NaCl (per NaCl pair, from experimental lattice energy, ionization energy and electron affinity) by measurement -> cohesive energy 3.3 eV per atom
CsCl by measurement -> cohesive energy 3.27 eV per atom
Ne (Fm-3m, fcc, extrapolated to 0 K and zero pressure, 0 K) by measurement -> cohesive energy 0.02 eV per atom
Na (approximate value, 298 K) by measurement -> cohesive energy 1.1275 eV per atom
KBr (Fm-3m, NaCl structure) by measurement -> cohesive energy 3.12 eV per atom
Mo (bcc) by measurement -> cohesive energy 6.82 eV per atom
Y (0 K) by measurement -> cohesive energy 4.387 eV per atom
SiC (F-43m, zincblende) by measurement -> cohesive energy 6.15 eV per atom
VBr2 by measurement -> cohesive energy 3.81 eV per atom
Li2O by measurement -> cohesive energy 4.033 eV per atom
Ni (heat of atomization) by measurement -> cohesive energy 4.4 eV per atom
Tl (P63/mmc, hcp) by measurement -> cohesive energy 1.88 eV per atom
Po (standard sublimation enthalpy) by measurement -> cohesive energy 1.5 eV per atom
Bi by measurement -> cohesive energy 2.16 eV per atom
Ba (heat of sublimation to atoms) by measurement -> cohesive energy 1.8 eV per atom
C (diamond) by measurement -> cohesive energy 7.38 eV per atom